By experiment, one obtains for PtFe (film, ordered, epitaxial (001) film, extrapolated from Curie-Weiss fit) a Curie temperature of 430 °C. Measurements on NiFe2O4 (ceramic, commercial ferrite, contains controlled amounts of cobalt ferrite) yield a Curie temperature of 590 °C. Measurements on Fe0.748Al0.252 yield a Curie temperature of 500 °C. Measurements on Ni3Mn (long-range ordered, long-range ordered state, approximate) yield a Curie temperature of 480 °C.